Laboratory data

Q: What heat capacity has been measured for SiO2 (amorphous, fused silica, Corning 7940)?
A: 44.4 J/(mol K).

Task: give the experimental result for Cr2O3 (300 K).
Answer: heat capacity 122 J/(mol K)

Task: give the experimental result for Na2Ti3O7 (P21/m, monoclinic, 298.15 K).
Answer: heat capacity 229.5 J/(mol K)

Task: give the experimental result for UN (298 K).
Answer: heat capacity 47.6 J/(mol K)

Task: give the experimental result for La (mean value, about room temperature to 100 C).
Answer: heat capacity 26.2 J/(mol K)

Q: What heat capacity has been measured for Cr2N (298 K)?
A: 66 J/(mol K).

Q: What heat capacity has been measured for CaMgSi2O6 (diopside, 295 K)?
A: 154 J/(mol K).

Task: give the experimental result for Sn (288 K).
Answer: heat capacity 25.5 J/(mol K)

Task: give the experimental result for SiC (β (3C)).
Answer: heat capacity 26.8 J/(mol K)

Q: What heat capacity has been measured for Al2O3 (ceramic, 99.7% purity)?
A: 79.5 J/(mol K).

Task: give the experimental result for KI (298 K).
Answer: heat capacity 52.9 J/(mol K)

Q: What heat capacity has been measured for Cs (bcc)?
A: 32.21 J/(mol K).

Task: give the experimental result for TiB2 (P6/mmm, AlB2 type, 298 K).
Answer: heat capacity 44.28 J/(mol K)

Q: What heat capacity has been measured for NaAlSiO4 (carnegieite, 298 K)?
A: 119.26 J/(mol K).

Task: give the experimental result for Li (Im-3m, bcc).
Answer: heat capacity 23.6 J/(mol K)

Task: give the experimental result for Cr (mean over 0-100 C, 273 to 373 K).
Answer: heat capacity 24 J/(mol K)

Task: give the experimental result for K (Im-3m, bcc, 293 K).
Answer: heat capacity 30.1 J/(mol K)

Task: give the experimental result for U (orthorhombic).
Answer: heat capacity 28 J/(mol K)

Q: What heat capacity has been measured for Ni(NO3)2(H2O)6 (solid)?
A: 462 J/(mol K).

Task: give the experimental result for Cu2O (298 K).
Answer: heat capacity 64 J/(mol K)

Q: What heat capacity has been measured for Pb?
A: 26.7 J/(mol K).

Task: give the experimental result for CaSiO3 (wollastonite, natural mineral, 300 K).
Answer: heat capacity 86.15 J/(mol K)

Q: What heat capacity has been measured for Ti (alpha, hexagonal, commercially pure, 288 K)?
A: 24.9 J/(mol K).

Q: What heat capacity has been measured for BeO (ceramic, 99.5% beryllia, about 95% dense, 298 K)?
A: 26.2 J/(mol K).

Q: What heat capacity has been measured for KClO3 (323 K)?
A: 100 J/(mol K).

Q: What heat capacity has been measured for Al (99.75% pure, 293 K)?
A: 24.2 J/(mol K).

Task: give the experimental result for CaSO4 (anhydrite, 298 K).
Answer: heat capacity 101.23 J/(mol K)

Q: What heat capacity has been measured for C (graphite, mean over 273-298 K, 273 to 298 K)?
A: 8.658 J/(mol K).

Q: What heat capacity has been measured for As (amorphous, β (vitreous))?
A: 25.7 J/(mol K).

Q: What heat capacity has been measured for Ti3O5 (A (low-temperature solid), 298 K)?
A: 154.73 J/(mol K).

Q: What heat capacity has been measured for SiO2 (amorphous, fused silica, rounded building-design value)?
A: 45 J/(mol K).

Q: What heat capacity has been measured for Fe (α, 298 K)?
A: 25.19 J/(mol K).